As measured, PbS (Fm-3m, galena, rocksalt, approximate value) is found to have a melting point of 1100 °C.
NaCN was studied experimentally, and its melting point equals 562 °C.
As measured, KF is found to have a melting point of 854 °C.
H2SO4(H2O)2 was studied experimentally, and its melting point equals -39 °C.
As measured, CaI2(H2O)6 (congruent melting of the hydrate) is found to have a melting point of 42 °C.
ThS (in argon arc) was studied experimentally, and its melting point equals 2340 °C.
As measured, Sr (β) is found to have a melting point of 769 °C.
As measured, Co0.57Al0.43 (Pm-3m, B2) is found to have a melting point of 1620 °C.
As measured, Sn (β, tetragonal) is found to have a melting point of 232 °C.
As measured, HoB2 (hexagonal) is found to have a melting point of 2200 °C.
As measured, BaO (Fm-3m, rock salt) is found to have a melting point of 2000 °C.
As measured, Mg17Sr2 (P63/mmc, hexagonal) is found to have a melting point of 606 °C.
As measured, Na2Ge2S5 (congruent) is found to have a melting point of 686 °C.
AgF (cubic) was studied experimentally, and its melting point equals 435 °C.
As measured, Te (approximate) is found to have a melting point of 451 °C.
KICl4 (P21/c, monoclinic, H0_10, in sealed tube) was studied experimentally, and its melting point equals 115 °C.